Measured properties

[experimental] K2MoOF5(H2O): monoclinic angle β = 100 °
[experimental] VO2 (monoclinic M): monoclinic angle β = 122.6 °
[experimental] Na6Sn2S7: monoclinic angle β = 109.97 °
[experimental] BaAl2Si2O8 (celsian): monoclinic angle β = 116 °
[experimental] Sn2P2S6 (monoclinic, first modification): monoclinic angle β = 91.15 °
[experimental] KSb3O5: monoclinic angle β = 126.43 °
[experimental] Mn(UO2)2(PO4)2(H2O)8 (lehnerite, P21/n setting): monoclinic angle β = 90.18 °
[experimental] Ba3Zn6(TeO6)(Si2O7)2 (monoclinic): monoclinic angle β = 107.44 °
[experimental] HYSiO4 (tombarthite): monoclinic angle β = 102.68 °
[experimental] K2Fe8Si6O20(OH)4 (three-layered monoclinic mica, synthetic aluminium-free biotite): monoclinic angle β = 90 °
[experimental] Na2Mg3Fe2Si8O22(OH)2 (magnesio-riebeckite, 298 K): monoclinic angle β = 105 °
[experimental] Zn4(PO4)2(OH)2(H2O)3 (spencerite): monoclinic angle β = 116.81 °
[experimental] NiSO4(H2O)6 (monoclinic): monoclinic angle β = 98.4 °
[experimental] Ba3La2(CO3)5F2: monoclinic angle β = 94.96 °
[experimental] CaMn3Fe2(PO4)4(OH)2(H2O)8 (jahnsite-(CaMnMn), P2/a setting): monoclinic angle β = 109.77 °
[experimental] CuFe2(SO4)4(H2O)6 (ransomite): monoclinic angle β = 93.02 °